Experimental results

CdTe (Cd saturated, for Cd, 933 to 1193 K) | measured | activation energy of diffusion 2.67 eV
Fe (for Ni, 1409 to 1673 K) | measured | activation energy of diffusion 3.25 eV
ZrO2 (approximate value, for O) | measured | activation energy of diffusion 0.9 eV
ZnS (below 940 C, for Zn) | measured | activation energy of diffusion 1.52 eV
Si (for P, 1223 to 1503 K) | measured | activation energy of diffusion 3.7 eV
GaAs (for Cr, 1073 to 1373 K) | measured | activation energy of diffusion 2.2 eV
Ag (for Cu) | measured | activation energy of diffusion 1.9991 eV
V (for Ni, 1175 to 1948 K) | measured | activation energy of diffusion 2.76 eV
PbF2 (β (cubic), fluorine motion, for F) | measured | activation energy of diffusion 0.73 eV
La0.5Sr0.5MnO3 (for O, 973 to 1173 K) | measured | activation energy of diffusion 3.63 eV
Si (self-diffusion, total of interstitial and vacancy contributions, for Si) | measured | activation energy of diffusion 4.76 eV
Ag2Te (amorphous, film, for Ag) | measured | activation energy of diffusion 0.29 eV
CdS (for Cu, 573 to 973 K) | measured | activation energy of diffusion 1.05 eV
ZnO (interstitial (nonaligned) In, ion implanted, for In, along [10-11], 1123 to 1323 K) | measured | activation energy of diffusion 2.61 eV
LiNbO3 (annealing of proton-exchanged layer, X-cut, for H, along a) | measured | activation energy of diffusion 1.44 eV
KN3 (extrinsic, cation vacancy mechanism, for K, along c, 358 to 527 K) | measured | activation energy of diffusion 0.8 eV
Ge (for Zn) | measured | activation energy of diffusion 2.4934 eV
Ge (self-diffusion, vacancy-dominated, for Ge) | measured | activation energy of diffusion 3.09 eV
Tl (α, for Tl, along c, 423 to 503 K) | measured | activation energy of diffusion 0.9953 eV
CdTe (n-type, below 923 K, for O) | measured | activation energy of diffusion 0.83 eV
SiO2 (amorphous, film, D+ ions, buried oxide, from mobility, for D) | measured | activation energy of diffusion 0.8 eV
Ni (dilute solute, about 1% alloy diffusion couple, for Ti) | measured | activation energy of diffusion 2.6429 eV
Si (low doping concentration, for Ga) | measured | activation energy of diffusion 3.5 eV
Al (Fm-3m, fcc, for Al) | measured | activation energy of diffusion 1.3 eV